formula	density (measured) [g/cm³]
Th2(BO4)(PO4) (monoclinic, calculated from X-ray cell)	7.82
In10Pb5.5Fe1.5S22 (monoclinic)	5.893
C (graphite, thermal pyrolytic graphite)	2.3
Ge (fcc, 293 K)	5.32
Ba3Co2Fe24O41 (Z-type hexagonal ferrite)	5.35
CaCeF6 (hexagonal, experimental density)	5
CaS	2.58
MoO3 (given as relative density)	4.7
UAl8Cu4 (I4/mmm, CeMn4Al8 type)	5.89
ZnSnSb2 (chalcopyrite)	5.752
NaBePO4 (beryllonite)	2.8
AuAgTe4 (sylvanite)	8.1
Ca3Fe2(SiO4)3 (Ia-3d, andradite, garnet, synthetic)	3.855
Ca3Al2(SiO4)3 (Ia-3d, grossular garnet, specific gravity of mineral)	3.5
CdTe (F-43m, zincblende, 300 K)	5.8
Ni0.36Zn0.64Fe2O4 (ceramic)	5.3
Se (hexagonal-rhombohedral, gray)	4.8
Pu (γ, face-centered orthorhombic (oF8), phase stable 207 to 315 C)	17.14
Li2Sr6CdGe4S16 (cubic, calculated from X-ray cell)	3.587
Pu (β, high-temperature phase)	17.7
Sr(Cr0.5Nb0.5)O3 (perovskite-type)	5.638
Y3Al5O12 (Ia-3d, garnet, 300 K)	4.56
SiO2 (amorphous, film, CVD from SiCl2H2+N2O at 900 C, contains Cl)	2.2
EuO	8.2